V3N has a gap of 0 eV. It is a metal.

CaAlSiN3 is a wide-gap material with a gap of 4.91 eV.